Values from experiment

When ZrC0.80 (Fm-3m, NaCl type, 83 to 299 K) is measured, the linear thermal expansion coefficient is 1.9 10⁻⁶/K.

When Al (mean from 0 °C, 83.15 to 273.15 K) is measured, the linear thermal expansion coefficient is 18 10⁻⁶/K.

When Al2O3 (ceramic, 99% alumina ceramic, 298 to 473 K) is measured, the linear thermal expansion coefficient is 6.7 10⁻⁶/K.

Researchers measured La0.6Sr0.4Co0.2Fe0.8O3 (perovskite, 973 K) and found that its linear thermal expansion coefficient is 14 10⁻⁶/K.

When Au0.798Pt0.202 (composition converted from wt%, 673 K) is measured, the linear thermal expansion coefficient is 12 10⁻⁶/K.

Researchers measured PbMoO4 (I41/a, powder, scheelite, along c, 623 K) and found that its linear thermal expansion coefficient is 27 10⁻⁶/K.

Researchers measured Si3N4 (ceramic) and found that its linear thermal expansion coefficient is 2.1 10⁻⁶/K.

Researchers measured Mo and found that its linear thermal expansion coefficient is 5 10⁻⁶/K.

Researchers measured Al2O3 (R-3c, sapphire, in plane of (1-102) substrate, 293 to 673 K) and found that its linear thermal expansion coefficient is 7.7 10⁻⁶/K.

When SiO2 (low quartz, mean linear) is measured, the linear thermal expansion coefficient is 12 10⁻⁶/K.

Researchers measured CaCO3 (aragonite, along principal axis 3 of 3) and found that its linear thermal expansion coefficient is 33 10⁻⁶/K.

When SiO2 (crystalline, along c) is measured, the linear thermal expansion coefficient is 8 10⁻⁶/K.

When La2Mg3(NO3)12(H2O)24 (trigonal, in the basal plane, 80 K) is measured, the linear thermal expansion coefficient is 11 10⁻⁶/K.

Researchers measured SiC (hexagonal, 1800 K) and found that its linear thermal expansion coefficient is 6.5 10⁻⁶/K.

When Ru (along a, 800 K) is measured, the linear thermal expansion coefficient is 7.5 10⁻⁶/K.

When Hg0.847Cd0.153Te (film, 11 um epilayer, out-of-plane, average value, hysteretic sample, along [100], 298 K) is measured, the linear thermal expansion coefficient is 5.9 10⁻⁶/K.